| Compound | E_g (eV) |
|---|---|
| GaP0.2As0.8 | 1.65 |
| Ag7PbP3S12 | 2.09 |